Reported measurements

According to lab measurements, CaAl2Si6O16(H2O)4 (at 589 nm, yugawaralite, type material, optically positive, greatest principal value) has a refractive index of 1.5. According to lab measurements, Na3AsO4(H2O)12 (at 535 nm, in the basal plane) has a refractive index of 1.5. In the laboratory, Bi2O3 shows a refractive index of 2.4. According to lab measurements, NaK3FeCl6 (at 535 nm, rinneite, in the basal plane) has a refractive index of 1.6.